Experimental results

By experiment, one obtains for (NH4)2FeF5 a Néel temperature of 13 K.
By experiment, one obtains for TmFeO3 (perovskite) a Néel temperature of 631 K.